formula	refractive index (experimental)
NaUF4 (least principal value)	1.552
Ag (film, at 550 nm, wavelength approximate)	0.055
MgSO4(H2O)4 (at 589 nm, leonhardtite (starkeyite), least principal value)	1.49
ZrO2 (film, at 589.29 nm)	2.18
PbF2 (Fm-3m, at 1000 nm, fluorite)	1.7415
KH2AsO4 (zero applied field, in the basal plane)	1.57
TiO2 (film, at 800 nm, substrate at 300 C)	2.31
CuSeO3(H2O)2 (at 589 nm, chalcomenite, nearly uniaxial, small 2V, greatest principal value)	1.732
Mn3O4	2.46
CaMg(UO2)(CO3)3(H2O)12 (at 589 nm, swartzite, greatest principal value)	1.54
NaPO3 (at 589 nm, β, least principal value)	1.498
Mg3Si2O5(OH)4 (at 589 nm, serpentine, anisotropic crystal)	1.55